| compound | unit cell, experimental |
|---|---|
| Co(NH3)5(H2O)I3 (J2_1 or related structure) | a = 10.82 Å |
| AgSbTe2 (Fm-3m, NaCl type, cubic, disordered cations, 298 K) | a = 6.08 Å |
| H2O (P63/mmc, ice Ih, 273 K) | a = 4.51 Å, c = 7.35 Å |
| SnClBr (PbCl2 type, shock-synthesized) | a = 8.27 Å, b = 10.01 Å |
| TlCoSe2 (hexagonal) | a = 3.75 Å, c = 22.77 Å |
| Ba(Ni0.5Re0.5)O3 ((NH4)3FeF6 type) | a = 8.04 Å |
| (NH4)2In(PO4)(HPO4) (orthorhombic) | a = 17.46 Å, b = 9.2 Å, c = 9.72 Å |
| Mn(NH3)6(ClO4)2 (J1_1 (K2PtCl6 type)) | a = 11.6 Å |
| NH4NO3 (V) | b = 8 Å |
| Na2SiO3 | a = 10.48 Å, b = 6.07 Å, c = 4.82 Å |
| SrBi2Ta1.85W0.15O9 (ceramic, sintered at 1150 C) | a = 5.5 Å, b = 5.48 Å, c = 25.02 Å |
| Ca2Al2SiO7 (P-421m, gehlenite) | a = 7.69 Å, c = 5.05 Å |
| TiS1.8Te0.2 | a = 3.44 Å, c = 5.81 Å |
| LiBaFeF6 (LiBaCrF6 type) | a = 5.45 Å, b = 10.38 Å, c = 8.59 Å |
| AgAlTe2 (I-42d, chalcopyrite) | a = 6.3 Å, c = 11.83 Å |
| Fe4.84Ge1.96Te2 (trigonal) | a = 4.01 Å, c = 10.78 Å |
| Pt3Zr (hP16) | a = 5.62 Å, c = 9.21 Å |
| PtAs2 (Pa-3, pyrite) | a = 5.97 Å |
| PbFe0.67W0.33O3 (Pm-3m) | a = 3.98 Å |
| TbB66 (Fm-3c, YB66 type, boron-rich sample) | a = 23.46 Å |
| ScMnO3 (P63cm, hexagonal, LuMnO3 type) | c = 11.18 Å |
| Cs2MgSn3Se8 (orthorhombic) | a = 7.91 Å, b = 12.77 Å, c = 18.47 Å |
| Fe(NH3)6(ClO4)2 (J1_1 (K2PtCl6 type)) | a = 11.54 Å |
| NdAl12O18N (hexagonal) | a = 5.56 Å |
| Ti (film, ion-beam sputtered (001)-oriented film) | a = 2.95 Å |
| Mn5(OH)4(AsO4)2 (arsenoclasite) | a = 9.31 Å, b = 5.75 Å |
| W32TiSi67 (I4/mmm, C11b) | a = 3.2 Å, c = 7.83 Å |
| InP (sphalerite, 912 K) | a = 5.89 Å |
| Al2O3 (R-3c, α, 769 K) | a = 4.77 Å, c = 13.04 Å |
| YbMnO3 (orthorhombic perovskite (high-pressure phase), quenched from high pressure) | a = 5.22 Å |
| Cs2Mo6Cl14 | a = 9.77 Å, c = 14.22 Å |
| Sr5.08Ba4.9Eu0.02(PO4)6Cl2 (P63/m, apatite) | a = 10.03 Å, c = 7.41 Å |